Measured properties

[measured] Al2O3 (corundum, synthetic, marker matched to heavy liquid): density = 4 g/cm³
[measured] Al2SiO5 (P-1, kyanite): density = 3.5 g/cm³
[measured] Gd (given as specific gravity): density = 7.95 g/cm³
[measured] H2O (hexagonal ice, 270 K): density = 0.9175 g/cm³